{"formula": "La0.7Sr0.3CoO3 (ceramic)", "source": "experimental", "linear thermal expansion coefficient [10⁻⁶/K]": 17.7}
{"formula": "Fe2(MoO4)3 (orthorhombic Sc2(WO4)3 type, along c, 813 to 1073 K)", "source": "experimental", "linear thermal expansion coefficient [10⁻⁶/K]": 0.71}
{"formula": "Al2O3 (R-3c, sapphire, 298 to 573 K)", "source": "experimental", "linear thermal expansion coefficient [10⁻⁶/K]": 7.8}
{"formula": "Dy (polycrystal, α, 298 K)", "source": "experimental", "linear thermal expansion coefficient [10⁻⁶/K]": 9.9}
{"formula": "YbGa1.2Si0.8 (P6/mmm, powder, AlB2 type, along a, 100 to 300 K)", "source": "experimental", "linear thermal expansion coefficient [10⁻⁶/K]": 10}
{"formula": "SiO2 (amorphous, type I silica glass, 273 to 573 K)", "source": "experimental", "linear thermal expansion coefficient [10⁻⁶/K]": 0.556}
{"formula": "Mn3Cu0.5Ge0.5N (polycrystal, antiperovskite, ultrafine-grained bulk, negative expansion region starting at 250 K)", "source": "experimental", "linear thermal expansion coefficient [10⁻⁶/K]": -23.7}
{"formula": "Sn (I41/amd, β (white tin), along c, 473 K)", "source": "experimental", "linear thermal expansion coefficient [10⁻⁶/K]": 40.4}
{"formula": "MgSiO3 (R-3, ilmenite, along c, 298 to 876 K)", "source": "experimental", "linear thermal expansion coefficient [10⁻⁶/K]": 10}
{"formula": "Nb2O5 (H, along c, 273 to 1273 K)", "source": "experimental", "linear thermal expansion coefficient [10⁻⁶/K]": 5.8856}
{"formula": "CuInSe2 (I-42d, chalcopyrite, along c, 273 K)", "source": "experimental", "linear thermal expansion coefficient [10⁻⁶/K]": 7.89}
{"formula": "BaBi10B6O25 (polycrystal, crystallised from stoichiometric glass, 293 to 573 K)", "source": "experimental", "linear thermal expansion coefficient [10⁻⁶/K]": 9.7}
{"formula": "Mg2Si2O6 (orthoenstatite, mean from room temperature, along a)", "source": "experimental", "linear thermal expansion coefficient [10⁻⁶/K]": 10.6}
{"formula": "TiO2 (P42/mnm, rutile)", "source": "experimental", "linear thermal expansion coefficient [10⁻⁶/K]": 9}
{"formula": "YC2 (I4/mmm, polycrystal, CaC2 type, 373 to 1173 K)", "source": "experimental", "linear thermal expansion coefficient [10⁻⁶/K]": 9.2}
{"formula": "CrOCl (along a, 78 to 300 K)", "source": "experimental", "linear thermal expansion coefficient [10⁻⁶/K]": 3}
{"formula": "MgB2 (P6/mmm, along c, 11 to 297 K)", "source": "experimental", "linear thermal expansion coefficient [10⁻⁶/K]": 11.4}
{"formula": "BeO (manufacturer's data)", "source": "experimental", "linear thermal expansion coefficient [10⁻⁶/K]": 5.9}
{"formula": "ThO2 (thorianite, 373 to 1273 K)", "source": "experimental", "linear thermal expansion coefficient [10⁻⁶/K]": 10}
{"formula": "GaAs (F-43m, zincblende, 300 K)", "source": "experimental", "linear thermal expansion coefficient [10⁻⁶/K]": 5.9}
{"formula": "Al2O3 (along c, 873 K)", "source": "experimental", "linear thermal expansion coefficient [10⁻⁶/K]": 8.7}
{"formula": "Cu (99.95% Cu, 293 to 373 K)", "source": "experimental", "linear thermal expansion coefficient [10⁻⁶/K]": 16.5}
{"formula": "MgO (ceramic, commercial material, 293 K)", "source": "experimental", "linear thermal expansion coefficient [10⁻⁶/K]": 9}
{"formula": "TiC (303 to 1273 K)", "source": "experimental", "linear thermal expansion coefficient [10⁻⁶/K]": 7.5}
{"formula": "UO2 (Fm-3m, fluorite type, mean coefficient on heating, labelled alpha-1000)", "source": "experimental", "linear thermal expansion coefficient [10⁻⁶/K]": 10.6}
{"formula": "CaZrO3 (film, cubic, flame-sprayed coating, 5.7% porosity, 294 to 1373 K)", "source": "experimental", "linear thermal expansion coefficient [10⁻⁶/K]": 8.28}
{"formula": "Al2O3 (ceramic, 99.5% pure, density 3.90 g/cm3, 298 to 1073 K)", "source": "experimental", "linear thermal expansion coefficient [10⁻⁶/K]": 7.9}
{"formula": "LaPO4 (monazite)", "source": "experimental", "linear thermal expansion coefficient [10⁻⁶/K]": 10.5}
{"formula": "Ir", "source": "experimental", "linear thermal expansion coefficient [10⁻⁶/K]": 5.71}
{"formula": "MgAl2O4 (Fd-3m, spinel)", "source": "experimental", "linear thermal expansion coefficient [10⁻⁶/K]": 8.2}
{"formula": "Ba8Al16Si30 (Pm-3n, type-I clathrate, sample B, 320 K)", "source": "experimental", "linear thermal expansion coefficient [10⁻⁶/K]": 9}
{"formula": "ThO2 (pure, 373 to 1503 K)", "source": "experimental", "linear thermal expansion coefficient [10⁻⁶/K]": 9.67}